Experimental results

Experiments find that GaAs (F-43m, zincblende, 77 K) has a piezoelectric coefficient e14 of 0.157 C/m². Experiment gives Bi12GeO20 a piezoelectric coefficient e14 of 0.983 C/m². Experiment gives La3Ga5.5Ta0.5O14 (langasite type) a piezoelectric coefficient e14 of 0.094 C/m². Experiment gives SiO2 (α-quartz, left-handed) a piezoelectric coefficient e14 of -0.041 C/m². Experiment gives ZnS (cubic, magnitude only) a piezoelectric coefficient e14 of 0.17 C/m². Experiment gives ZnTe (F-43m, zincblende) a piezoelectric coefficient e14 of 0.028 C/m². Experiments find that KH2AsO4 (I-42d, tetragonal, 298 K) has a piezoelectric coefficient e14 of 0.29 C/m². Experiments find that TeO2 (paratellurite) has a piezoelectric coefficient e14 of 0.22 C/m². Experiment gives GaAs (magnitude) a piezoelectric coefficient e14 of 0.16 C/m². Experiment gives Ca3TaGa3Si2O14 (langasite type, 290 K) a piezoelectric coefficient e14 of 0.196 C/m². Experiment gives InP (F-43m, zincblende, Fe-doped, 300 K) a piezoelectric coefficient e14 of -0.083 C/m². Experiments find that La3Ga5SiO14 (langasite, 298 K) has a piezoelectric coefficient e14 of 0.104 C/m².